Laboratory data

FeI2 (CdX2 type, for Fe-I) | experimental | bond length 2.88 Å
KC24 (for C-C) | experimental | bond length 1.421 Å
Tl2CO3 (O at 2.68 A from Tl, for C-O) | experimental | bond length 1.28 Å
RuO2 (rutile, for Ru-O) | experimental | bond length 2 Å
MnAlF5 (Ama2, shorter of two Mn-F distances, for Mn-F) | experimental | bond length 2.06 Å
YPd3S4 (Pm-3n, powder, NaPt3O4 type, for Y-S) | experimental | bond length 2.873 Å
Ca2ZnN2 (I4/mmm, for Zn-N) | experimental | bond length 1.84 Å
NaBr (NaCl type, for Na-Br) | experimental | bond length 2.98 Å
DyAl (DyAl type, oP16, for Al-Al) | experimental | bond length 2.67 Å
MoS2 (molybdenite, hexagonal, for Mo-S) | experimental | bond length 2.41 Å
YRu4B4 (I41/acd, LuRu4B4 type, shortest metal-metal distance, for Ru-Ru) | experimental | bond length 2.71 Å
ZrP (β, for Zr-P) | experimental | bond length 2.643 Å